Values from experiment

CuCl (at 1064 nm, nantokite, d14) was studied experimentally, and its second-harmonic coefficient equals -5.7 pm/V.
As measured, BaB2O4 (β, d22) is found to have a second-harmonic coefficient of 2.6 pm/V.
KH2PO4 (d36) was studied experimentally, and its second-harmonic coefficient equals 0.44 pm/V.
Ca(IO3)2(H2O)6 (at 1064 nm, d15) was studied experimentally, and its second-harmonic coefficient equals 0.57 pm/V.
As measured, LiIO3 (d33) is found to have a second-harmonic coefficient of -4.84 pm/V.
LiB3O5 (d31) was studied experimentally, and its second-harmonic coefficient equals 0.83 pm/V.
BaB2O4 (at 852 nm, d22) was studied experimentally, and its second-harmonic coefficient equals 2.3 pm/V.
LiNbO3 (R3c, d22) was studied experimentally, and its second-harmonic coefficient equals 2.1 pm/V.
As measured, ZnTe (F-43m, at 10600 nm, zincblende, d14, absolute measurement) is found to have a second-harmonic coefficient of 92.2 pm/V.
BaZnF4 (at 1060 nm, d32) was studied experimentally, and its second-harmonic coefficient equals 0.08 pm/V.
As measured, KH2AsO4 (at 694.3 nm, d36, measured relative to KDP) is found to have a second-harmonic coefficient of 0.27 pm/V.
As measured, LiH2PO3 (at 1064 nm, d33, relative to quartz d11) is found to have a second-harmonic coefficient of 0.45 pm/V.
Nd0.04Y0.96Al3(BO3)4 (at 1062 nm, d11) was studied experimentally, and its second-harmonic coefficient equals 1.7 pm/V.
KNbO3 (d33, twofold axis along x3) was studied experimentally, and its second-harmonic coefficient equals -20.6 pm/V.
LiIO3 (α, d31) was studied experimentally, and its second-harmonic coefficient equals 4.4 pm/V.
As measured, KH2AsO4 (at 694 nm, tetragonal, class -42m, d36) is found to have a second-harmonic coefficient of 0.39 pm/V.
NH4H2PO4 (at 694.3 nm, tetragonal, d36) was studied experimentally, and its second-harmonic coefficient equals 0.487 pm/V.
Ag3SbS3 (at 10600 nm, pyrargyrite, d31) was studied experimentally, and its second-harmonic coefficient equals 7.8 pm/V.
As measured, LiNbO3 (at 852 nm, d31, absolute value, 5 mol% MgO-doped) is found to have a second-harmonic coefficient of 4.9 pm/V.
BaB2O4 (d22) was studied experimentally, and its second-harmonic coefficient equals 2.3 pm/V.
KH2AsO4 (at 1060 nm, d14) was studied experimentally, and its second-harmonic coefficient equals 0.46 pm/V.
As measured, LiInS2 (at 10600 nm, d33) is found to have a second-harmonic coefficient of 15.8 pm/V.
As measured, CdHg(SCN)4 (at 1064 nm, d31, absolute value, relative to LiIO3 d33) is found to have a second-harmonic coefficient of 6 pm/V.
As measured, InAs (at 1058 nm, cubic, d14) is found to have a second-harmonic coefficient of 364 pm/V.
RbH2AsO4 (at 694.3 nm, d36, measured relative to KDP) was studied experimentally, and its second-harmonic coefficient equals 0.41 pm/V.
As measured, KH2AsO4 (d14) is found to have a second-harmonic coefficient of 0.51 pm/V.
As measured, KNbO3 (at 1064 nm, d33, relative to quartz d11 = 0.3 pm/V) is found to have a second-harmonic coefficient of 19.5 pm/V.
BaTiO3 (at 1064 nm, d31, 4mm phase) was studied experimentally, and its second-harmonic coefficient equals 15.7 pm/V.
As measured, Ca4GdO(BO3)3 (at 1064.2 nm, d13) is found to have a second-harmonic coefficient of -0.74 pm/V.
As measured, GaAs (at 1533 nm, d36) is found to have a second-harmonic coefficient of 119 pm/V.
KH2PO4 (d14) was studied experimentally, and its second-harmonic coefficient equals 0.35 pm/V.
K0.8Na0.2Ba2Nb5O15 (at 1064 nm, tetragonal, class 4mm, d31) was studied experimentally, and its second-harmonic coefficient equals 13.6 pm/V.